Another example is Ba2SnS5, with a gap of approximately 2.38 eV. BaMnSnS4 has a 1.9 eV gap.